Experimental results

composition & method & density [g/cm³] \\
\hline
NaBSi3O8 (P-1, reedmergnerite, measured specific gravity) & experiment & 2.78 \\
ZrSiO4 (zircon, high-type gem zircon, specific gravity) & experiment & 4.7 \\
LaNi0.5Ti0.5O3 (perovskite, X-ray density) & experiment & 6.569 \\
MgSO4(H2O)7 (monoclinic) & experiment & 1.69 \\
MgH2 & experiment & 1.42 \\
As4S4 (realgar, specific gravity of mineral) & experiment & 3.56 \\
Al2O3 (polycrystal, FP alumina fibre) & experiment & 3.96 \\
Sb2V3 (R-3m, Fe3Sn2 type, X-ray density) & experiment & 7.27 \\
ZnFe2O4 (franklinite, specific gravity of mineral) & experiment & 5.32 \\
ThTe (Pm-3m, CsCl type) & experiment & 10.63 \\
Ca2SiO4 (β) & experiment & 3.2 \\
CdHo2S4 (Fd-3m, spinel, X-ray density) & experiment & 5.35 \\
Ag5SbS4 (Cmc21, stephanite, X-ray density) & experiment & 6.3 \\
NH4Br (CsCl type, 293 K) & experiment & 2.4 \\
AgErSe2 (orthorhombic, AgErSe2 type) & experiment & 7.32 \\
Eu2SnS4 (orthorhombic, from X-ray cell, larger reported cell) & experiment & 4.77 \\
KClO4 (orthorhombic, 284 K) & experiment & 2.524 \\
C (amorphous) & experiment & 2 \\
MnSnF6(H2O)6 (R-3) & experiment & 2.307 \\
RbCN (cubic) & experiment & 2.32 \\
U4O9 (cubic, based on CaF2 type) & experiment & 11.2 \\
SiC (moissanite (hexagonal)) & experiment & 3.2 \\
ZnGa2Te4 (I-4, defect chalcopyrite, structure assignment uncertain) & experiment & 5.67 \\
SnSb2Te4 (trigonal, calculated from lattice parameters) & experiment & 6.493 \\